In the laboratory, LaSF (P4/nmm, powder, PbFCl type) shows a unit cell of a = 4.01 Å.
In the laboratory, W18O49 (γ-tungsten oxide (WO2.72), monoclinic) shows a unit cell of a = 18.28 Å, b = 3.775 Å, c = 13.98 Å.
According to lab measurements, Cu2MnSnTe4 (tetragonal) has a unit cell of a = 6.049 Å, c = 12.098 Å.
According to lab measurements, KFe3FeSi3O10(OH)2 (ferriannite, 298 K) has a unit cell of a = 5.43 Å, b = 9.404 Å, c = 10.341 Å.